Reported measurements

formula & method & unit cell \\
\hline
Sr (P63/mmc, β (hcp), phase stable above 486 K) & experiment & a = 4.28 Å, c = 7.05 Å \\
FeSb2 (marcasite type) & experiment & a = 5.833 Å, b = 6.538 Å, c = 3.197 Å \\
Zn2SiO4 (R-3, willemite, 298 K) & experiment & a = 13.94 Å, c = 9.3 Å \\
ZnFe2O4 (Fd-3m, powder, spinel, in ZnO/ZnFe2O4 mixture from heated natural sphalerite, 1433 K) & experiment & a = 8.53 Å \\
NdAl3(PO4)2(OH)6 (R-3m, alunite-type) & experiment & a = 6.992 Å, c = 16.454 Å \\
MgBr2 (P-3m1, CdI2 type) & experiment & c = 6.296 Å \\
BaCr2S4 (hexagonal) & experiment & a = 21.969 Å, c = 3.429 Å \\
Si3N4 (hexagonal) & experiment & a = 7.6 Å, c = 2.91 Å \\
CaCl2 & experiment & a = 6.24 Å, c = 4.2 Å \\
Tl2Ba2CuO6 (I4/mmm, ceramic, 2021, tetragonal, Cu-rich starting composition, 298 K) & experiment & a = 3.859 Å, c = 23.152 Å \\
Sm6Al3.33Se14 (hexagonal Ce6Al3.33S14 type) & experiment & a = 10.14 Å, c = 6.2 Å \\
Ca3In2As4 & experiment & a = 16.212 Å, b = 6.595 Å, c = 4.306 Å \\